Experimental results

formula, source, thermal conductivity [W/(m K)]
Re (100 K), measured, 59